Measured properties

Task: give the experimental result for Mo (L1 edge (2s), for Mo).
Answer: core-level binding energy 2865.5 eV

Task: give the experimental result for Fe3C (Fe 2p, for Fe).
Answer: core-level binding energy 708.7 eV